Laboratory data

Measurements on MgCaAl(PO4)2(OH)(H2O)4 (overite, orthorhombic) yield a unit cell of a = 14.75 Å.
Measurements on LuOs2 (P63/mmc, C14) yield a unit cell of a = 5.254 Å, c = 8.661 Å.
By experiment, one obtains for Na2BeSiO4 (monoclinic, unique axis c, gamma 90.03 deg) a unit cell of a = 7.022 Å, b = 9.933 Å, c = 4.96 Å.
Measurements on Tl2Cu3FeSe4 (I4/mmm, bukovite) yield a unit cell of a = 3.98 Å, c = 13.7 Å.
By experiment, one obtains for Tl2AgBi(NO2)6 a unit cell of a = 11.06 Å.
Measurements on Ru11B8 yield a unit cell of a = 11.61 Å, b = 11.34 Å.
By experiment, one obtains for TiCuGe (orthorhombic, Pbnm setting) a unit cell of a = 7.25 Å, b = 6.271 Å, c = 3.804 Å.
By experiment, one obtains for Y2TiO5 (orthorhombic) a unit cell of a = 10.35 Å, b = 3.7 Å, c = 11.25 Å.
By experiment, one obtains for Li1.5Ni0.25Mn0.75O2.5 (R-3m, powder, α-NaFeO2 type, indexed on hexagonal α-NaFeO2 cell, weak superlattice peaks ignored) a unit cell of a = 2.857 Å, c = 14.218 Å.
Measurements on Ba2Fe0.9Ga0.1MoO6 (polycrystal, double perovskite) yield a unit cell of a = 8.056 Å.
By experiment, one obtains for KTeF5 (298 K) a unit cell of a = 4.735 Å, b = 9.209 Å, c = 11.227 Å.
Measurements on VCl2 (P-3m1, powder, CdI2 type) yield a unit cell of a = 3.6 Å, c = 5.83 Å.